Laboratory data

## PdPS (Pbcn, PdPS type, shorter of two, for Pd-S)
Experimental results
bond length: 2.356 Å

## NbSe3 (P21/m, NbSe3 type, monoclinic, Nb II-Se(6), prism base, for Nb-Se)
Experimental results
bond length: 2.645 Å

## Kr (solid, for Kr-Kr, 82 K)
Experimental results
bond length: 4.03 Å

## BaFe12O19 (M-type hexaferrite, Fe 2b site to O1, shorter of two distances, for Fe-O)
Experimental results
bond length: 2.128 Å

## Pt (Fm-3m, fcc, for Pt-Pt, 700 K)
Experimental results
bond length: 2.7851 Å

## CuF2 (P21/c, distorted rutile, shorter of two Cu-F distances, for Cu-F)
Experimental results
bond length: 1.93 Å

## UAlCo (P-62m, Fe2P type, for U-U)
Experimental results
bond length: 3.49 Å

## NH4HgCl3 (two nearest Cl neighbours, for Hg-Cl)
Experimental results
bond length: 2.34 Å

## MgSiO3 (Pnma, perovskite, shortest octahedral Si-O distance, for Si-O)
Experimental results
bond length: 1.78 Å

## CaB3O4(OH)3(H2O) (P21, colemanite, ferroelectric, hydroxyl IV, for O-H)
Experimental results
bond length: 0.96 Å

## In2O3 (Ia-3, bixbyite, In2 site, shortest of three distances, for In-O)
Experimental results
bond length: 2.13 Å

## TiO2 (rutile, mean over octahedral Ti site, for Ti-O)
Experimental results
bond length: 1.96 Å

## HoCo2Si2 (I4/mmm, ThCr2Si2 type, for Si-Si)
Experimental results
bond length: 2.49 Å

## V2O3 (R-3c, karelianite, shorter of two octahedral distances, for V-O)
Experimental results
bond length: 1.963 Å

## UTe3O9 (Pa-3, cliffordite, apical, for U-O)
Experimental results
bond length: 1.79 Å

## Er (α, hP2, for Er-Er, 298 K)
Experimental results
bond length: 3.467 Å

## RbTiOPO4 (shortest bond, Ti1 site (Ti1-OT2), for Ti-O)
Experimental results
bond length: 1.717 Å

## H2O (P63/mmc, ice Ih, the other three hydrogen-bonded O...O, for O-O)
Experimental results
bond length: 2.765 Å

## (NSCl)3 (longer of two S-Cl bonds, for S-Cl)
Experimental results
bond length: 2.15 Å

## Al2SiO5 (andalusite, mean Si-O distance in the silicate tetrahedra, for Si-O)
Experimental results
bond length: 1.627 Å

## NH4SCN (P21/c, for S-C, 81 K)
Experimental results
bond length: 1.649 Å

## Pu5Pt3 (P63/mcm, Mn5Si3 type, shortest, for Pu-Pt)
Experimental results
bond length: 2.944 Å

## ZnSe (four-coordinate Zn, for Zn-Se)
Experimental results
bond length: 2.45 Å

## Ca (Fm-3m, fcc, for Ca-Ca, 298 K)
Experimental results
bond length: 3.947 Å